Experiments find that Bi (Bi VIII, to Bi IX, 200 K) has a transition pressure of 12 GPa.
Experiments find that GaN (P63mc, powder, wurtzite, to rocksalt) has a transition pressure of 52 GPa.
Experiment gives Se (bco, to beta-Po type) a transition pressure of 60 GPa.
Experiments find that InP (Fm-3m, NaCl, to Cmcm, on pressure increase, 298 K) has a transition pressure of 28 GPa.
Experiment gives GaAs (Cmcm, to SC16, first appearance on decompression, 673 K) a transition pressure of 17 GPa.
Experiments find that Ce (mC4-Ce type, to tI2-In type, 298 K) has a transition pressure of 12 GPa.
Experiment gives AgGaS2 (chalcopyrite, to unidentified structure, 300 K) a transition pressure of 4.2 GPa.
Experiments find that KHSO4 (between modifications I and II, 463.6 K) has a transition pressure of 0.098 GPa.
Experiments find that ZnTe (F-43m, powder, zinc blende, to high-pressure phase I (hexagonal cell), on compression, 298 K) has a transition pressure of 9.6 GPa.
Experiments find that P (As-type rhombohedral, to simple cubic structure, approximate, 298 K) has a transition pressure of 10 GPa.
Experiments find that SiO2 (quartz, to quartz II, approximate onset, coexisting with amorphous phase, 298 K) has a transition pressure of 21 GPa.
Experiment gives InN (P63mc, wurtzite, to rock-salt, on uploading) a transition pressure of 12 GPa.
Experiment gives CdAl2Se4 (tetragonal, chalcopyrite type, to disordered rock-salt phase, 80 K) a transition pressure of 9.1 GPa.
Experiments find that Ca (Fm-3m, fcc, to bcc, 298 K) has a transition pressure of 20 GPa.
Experiment gives KCl (Fm-3m, NaCl type, to CsCl type, under shock compression, along [100]) a transition pressure of 2.5 GPa.
Experiments find that In2O3 (Pbcn, Rh2O3-II type, to alpha-Gd2S3 type) has a transition pressure of 40 GPa.
Experiments find that GeTe (α, rhombohedral, to cubic β-GeTe (rock salt), approximate, 300 K) has a transition pressure of 3.5 GPa.
Experiment gives Rb2S (Pnma, anticottunite, to Ni2In type) a transition pressure of 2.6 GPa.
Experiments find that LaS (Fm-3m, NaCl type, to CsCl type (coordination 6 to 8)) has a transition pressure of 27 GPa.
Experiment gives Fe2O3 (γ, to α (hematite), bulk material) a transition pressure of 35 GPa.
Experiments find that KHSO4 (II, to IV, 393.2 K) has a transition pressure of 0.28 GPa.
Experiments find that ZnSiO3 (P21/c, P21/c clinopyroxene, to high-pressure C2/c clinopyroxene, from unit-cell discontinuity) has a transition pressure of 5.1 GPa.
Experiment gives SiO2 (P42/mnm, stishovite, to CaCl2-type structure, approximate, quasi-hydrostatic medium) a transition pressure of 50 GPa.
Experiment gives CsClO4 (II, to III, 373 K) a transition pressure of 1.6 GPa.